Values from experiment

In the laboratory, KH2PO4 (293 K) shows a piezoelectric coefficient d14 of 1.28 pC/N. According to lab measurements, GaAs (298 K) has a piezoelectric coefficient d14 of -2.7 pC/N. In the laboratory, Bi4Ge3O12 (cubic -43m) shows a piezoelectric coefficient d14 of 0.87 pC/N. In the laboratory, SiO2 (α-quartz) shows a piezoelectric coefficient d14 of 0.73 pC/N. According to lab measurements, CuBr (F-43m, zincblende) has a piezoelectric coefficient d14 of 16 pC/N. According to lab measurements, Ca3Ga2Ge4O14 has a piezoelectric coefficient d14 of -2.58 pC/N. In the laboratory, La3Ga5.5Nb0.5O14 shows a piezoelectric coefficient d14 of -5.55 pC/N. According to lab measurements, NH4H2PO4 has a piezoelectric coefficient d14 of 1.5 pC/N. In the laboratory, La3Ga5SiO14 shows a piezoelectric coefficient d14 of -5.36 pC/N. In the laboratory, SiO2 (quartz, left-handed quartz, IRE sign convention) shows a piezoelectric coefficient d14 of 0.73 pC/N.